Dithorium tricarbide (Th2C3) is metallic, so its band gap is 0 eV.

Pb3Th has a band gap of 0 eV. It is a metal.

What is the band gap of ThIr? It has none, as it is a metal.

For CuTh2, the band gap is zero.